Ni30Au70 (4d3/2, for Au) was studied experimentally, and its core-level binding energy equals 352.9 eV.

As measured, Ag0.91Au0.09 (3p1/2, for Ag) is found to have a core-level binding energy of 603.7 eV.

As measured, Ce (3d5/2, for Ce) is found to have a core-level binding energy of 884.2 eV.

As measured, Fe0.35Co0.35Ge0.30 (amorphous, film, 3d, component assigned to Ge-Fe or Ge-Co bonds, for Ge) is found to have a core-level binding energy of 31.8 eV.

As measured, NaNbO3 (Pmc21, powder, orthorhombic, 1s, for Na) is found to have a core-level binding energy of 1070.6 eV.

WO3 (powder, W 4f7/2, C 1s at 284.6 eV, minor oxide in WS2 product, for W) was studied experimentally, and its core-level binding energy equals 35.5 eV.

As measured, TiO2 (2p1/2, for Ti) is found to have a core-level binding energy of 464.2 eV.

Sm (O1, for Sm) was studied experimentally, and its core-level binding energy equals 39 eV.

Pb (4f7/2, for Pb) was studied experimentally, and its core-level binding energy equals 136.4 eV.

As measured, YF3 (3d5/2, for Y) is found to have a core-level binding energy of 159 eV.

Si (2p1/2,3/2 unresolved, as-received wafer surface, for Si) was studied experimentally, and its core-level binding energy equals 99 eV.

FeOOH (O 1s, hydroxide OH- component, for O) was studied experimentally, and its core-level binding energy equals 530.4 eV.

NH3OHCl (solid, 1s, for N) was studied experimentally, and its core-level binding energy equals 402.1 eV.

As measured, Ti (L1 (2s), for Ti) is found to have a core-level binding energy of 564 eV.

As measured, As2O5 (O 1s, referenced to adventitious C 1s at 284.6 eV, for O) is found to have a core-level binding energy of 531.4 eV.

As measured, SnS (Sn 3d5/2, Sn2+, surface-cleaned, for Sn) is found to have a core-level binding energy of 485.57 eV.